Task: give the experimental result for H2SO4(H2O)3.
Answer: heat of fusion 24 kJ/mol

Q: What heat of fusion has been measured for PbSeO3 (incongruent)?
A: 36.28 kJ/mol.